Values from experiment

- NiTeSe (at 650 nm, kitkaite, in the basal plane): reflectance (experimental) 62.8 %
- Au (film, at 1000 nm, fresh thick layer): reflectance (experimental) 98.6 %
- Al (Fm-3m, at 1000 nm, fcc): reflectance (experimental) 95 %
- Cu2S (P21/c, chalcocite, visible): reflectance (experimental) 32 %